Laboratory data

Zn3(PO4)2(H2O)4 (hopeite) was studied experimentally, and its unit cell equals a = 10.597 Å, b = 18.318 Å, c = 5.031 Å. NiCl2 (R-3m, CdCl2 type) was studied experimentally, and its unit cell equals c = 17.4 Å. As measured, KB5H2O9 (100 K) is found to have a unit cell of a = 7.669 Å, b = 9.044 Å, c = 12.23 Å. As measured, Tl1.6Ca1.8Ba2Cu3.1O10.1 (body-centred tetragonal Tl2223) is found to have a unit cell of a = 3.822 Å, c = 36.26 Å.